Laboratory data

[lab-measured] CdSe (bulk, UV-Vis absorption): band gap = 1.7 eV
[lab-measured] InSe (indirect, 298 K): band gap = 1.2 eV
[lab-measured] VO2 (P21/c): band gap = 0.6 eV
[lab-measured] Se (indirect): band gap = 1.9 eV
[lab-measured] Cu2.93Ba6Sn4.4S16 (cubic): band gap = 2.3 eV
[lab-measured] TlFeTe2 (electrical conductivity vs temperature): band gap = 0.4 eV
[lab-measured] SiC (P63mc, 2H (wurtzite), indirect, exciton band gap (exciton binding energy not added), optical absorption, 4.2 K): band gap = 3.3 eV
[lab-measured] Ga2O3 (film, MBE film on GaAs): band gap = 4.8 eV